By experiment, one obtains for KClO4 a melting point of 585 °C. Measurements on ZnGeP2 (I-42d, chalcopyrite) yield a melting point of 992 °C. Measurements on K2Si2O5 (approximate) yield a melting point of 1020 °C. By experiment, one obtains for AgSbS2 (cubic miargyrite) a melting point of 519 °C. Measurements on SbF3 yield a melting point of 287 °C. By experiment, one obtains for TeBr4 (in bromine vapour) a melting point of 363 °C. By experiment, one obtains for KFeCl3 a melting point of 399 °C. Measurements on BeO (ceramic, approximate, technical ceramic) yield a melting point of 2500 °C. Measurements on NaHSO4 (triclinic) yield a melting point of 182 °C. By experiment, one obtains for TiC (cubic) a melting point of 3200 °C. By experiment, one obtains for Ga4SnSe7 (congruent) a melting point of 715 °C. Measurements on Cu2CdGeS4 (incongruent, peritectic) yield a melting point of 1020 °C.